{"formula": "TlInSe2 (indirect)", "source": "experimental", "band gap [eV]": 1.2}
{"formula": "CdO (film, indirect, approximate, X-ray emission and absorption)", "source": "experimental", "band gap [eV]": 0.9}
{"formula": "Cu2ZnSnSe4 (film, approximate, absorber layer in solar cells)", "source": "experimental", "band gap [eV]": 1.0}
{"formula": "SiC (one of several polytypes)", "source": "experimental", "band gap [eV]": 3.0}
{"formula": "CdS (P63mc, wurtzite, direct, E0A critical point, E perpendicular to c, 300 K)", "source": "experimental", "band gap [eV]": 2.5}
{"formula": "Cu2Se", "source": "experimental", "band gap [eV]": 1.3}
{"formula": "GaSb", "source": "experimental", "band gap [eV]": 0.8}
{"formula": "SiC (P63mc, 2H, indirect, optical absorption and luminescence, 2 to 8 K)", "source": "experimental", "band gap [eV]": 3.3}
{"formula": "ZnO (P63mc, wurtzite, unstrained)", "source": "experimental", "band gap [eV]": 3.4}
{"formula": "GaSb (linear extrapolation to 0 K, 0 K)", "source": "experimental", "band gap [eV]": 0.8}
{"formula": "SiC (P63mc, 2H)", "source": "experimental", "band gap [eV]": 3.3}
{"formula": "CdGeAs2 (crystalline state, electrical)", "source": "experimental", "band gap [eV]": 0.5}